Cs2CdGe3Se8 (orthorhombic) | experimental | density 4.683 g/cm³
InI3 (298 K) | experimental | density 4.69 g/cm³
KNa22(SO4)9(CO3)2Cl (P63/m, hanksite, calculated from X-ray cell) | experimental | density 2.585 g/cm³
Au (polycrystal, wrought, 99.99% pure) | experimental | density 19.3 g/cm³
Ni2O3 | experimental | density 4.83 g/cm³
B (given as specific gravity) | experimental | density 2.5 g/cm³
ZnAl2O4 (Fd-3m, gahnite (spinel), synthetic, from specific gravity) | experimental | density 4.6 g/cm³
(NH4)2MoO3F2 (P212121, orthorhombic) | experimental | density 2.73 g/cm³
Y2SiO5 (Ce-doped) | experimental | density 4.54 g/cm³
EuMg5 (P63/mmc, X-ray density) | experimental | density 2.7 g/cm³
AgInS2 (P63mc, wurtzite) | experimental | density 4.83 g/cm³
Cu2.47Ba6Cd0.52Sn4S16 (cubic, calculated from X-ray cell) | experimental | density 4.352 g/cm³
SrLi0.5Re0.5O3 (perovskite, X-ray density) | experimental | density 6.326 g/cm³
CsCdPrSe3 (orthorhombic, calculated from X-ray cell, 153 K) | experimental | density 5.318 g/cm³
ReCl3 | experimental | density 4.9 g/cm³
FeO (Fm-3m, wustite, X-ray density from cell volume) | experimental | density 5.956 g/cm³
Fe2O3 (hematite) | experimental | density 5.24 g/cm³
Er | experimental | density 9.026 g/cm³
Ce (293 K) | experimental | density 6.65 g/cm³
Mn2Fe(CN)6(H2O)8 (monoclinic, directly measured density) | experimental | density 1.78 g/cm³
As (hexagonal, printed as specific gravity) | experimental | density 5.7 g/cm³
CdGa2O4 (Fd-3m, spinel) | experimental | density 6.62 g/cm³
BeO | experimental | density 2.97 g/cm³
PrCl3(H2O)7 (290 K) | experimental | density 2.25 g/cm³
KFe3(SO4)2(OH)6 (R-3m, jarosite) | experimental | density 3.127 g/cm³
Zr (Im-3m, β, bcc, high-temperature phase, actual measurement temperature unclear) | experimental | density 6.47 g/cm³
S (β, yellow, monoclinic, 293 K) | experimental | density 1.96 g/cm³
Hg4GeS6 (low-temperature monoclinic) | experimental | density 6.9 g/cm³
Na0.2Mn0.2Ti0.8F3 (R-3c, rhombohedral) | experimental | density 3.045 g/cm³
As (α (grey), hexagonal) | experimental | density 5.73 g/cm³
PbTiO3 (tetragonal perovskite) | experimental | density 7.97 g/cm³
CaCe(CO3)2F (C2/c, synchysite-(Ce), calculated from X-ray cell) | experimental | density 3.99 g/cm³